Reported measurements

compound, source, density [g/cm³]
"Tb2Si2O7 (powder, type B (triclinic), 293 K)", measured, 5.93
Ca(Cr0.5Mo0.5)O3 (perovskite-type), measured, 4.749
Sm2S3 (γ), measured, 5.87
BaF2(HF), measured, 4.603